Laboratory data

As measured, Ca10(P0.999Mn0.001O4)6F2 (P63/m, apatite) is found to have a unit cell of a = 9.376 Å, c = 6.885 Å.
As measured, Cu2.5Ag9Pb41Sb36.5As7S112 (sardashtite) is found to have a unit cell of a = 8.204 Å, b = 27.1 Å, c = 22.788 Å.
As measured, K3Rh(NO2)6 (Fm-3) is found to have a unit cell of a = 10.63 Å.
As measured, CdSe0.50Te0.50 (F-43m, powder, sphalerite) is found to have a unit cell of a = 6.3 Å.
As measured, Pb5S2I6 (monoclinic) is found to have a unit cell of c = 14.48 Å.
Rb2PuF7 (monoclinic) was studied experimentally, and its unit cell equals a = 6.27 Å, b = 13.42 Å, c = 8.84 Å.
Co (Fm-3m, fcc, 298 K) was studied experimentally, and its unit cell equals a = 3.54 Å.
LiH (Fm-3m, rock-salt, deuteride, 7LiD isotopic composition, 233 K) was studied experimentally, and its unit cell equals a = 4.062 Å.
NiAs (P63/mmc, NiAs type) was studied experimentally, and its unit cell equals a = 3.6 Å, c = 5 Å.
Na3Mn4Te6 was studied experimentally, and its unit cell equals a = 8.274 Å, b = 14.083 Å, c = 7.608 Å.
As measured, Y11Ni60C6 (Im-3m, cubic) is found to have a unit cell of a = 12.499 Å.
As measured, TlInSe2 (I4/mcm, powder, TlSe type, 298 K) is found to have a unit cell of a = 8.084 Å, c = 6.844 Å.
As measured, NiV (σ, tP30) is found to have a unit cell of a = 8.99 Å.
In3Sc (Pm-3m, Cu3Au type) was studied experimentally, and its unit cell equals a = 4.477 Å.
IrGe (MnP type) was studied experimentally, and its unit cell equals a = 6.281 Å, b = 5.611 Å, c = 3.49 Å.
As measured, CuInTe2 (I-42d, powder, chalcopyrite) is found to have a unit cell of c = 12.34 Å.